{"formula": "Fe3Al2Si3O12 (powder, almandine, isothermal)", "source": "lab-measured", "pressure derivative of the bulk modulus": 3}
{"formula": "PbF2 (PbCl2 type)", "source": "lab-measured", "pressure derivative of the bulk modulus": 7}
{"formula": "CaO", "source": "lab-measured", "pressure derivative of the bulk modulus": 5.2}
{"formula": "Yb4Bi3 (I-43d, polycrystal, anti-Th3P4, approximate, Murnaghan fit, 298 K)", "source": "lab-measured", "pressure derivative of the bulk modulus": 7}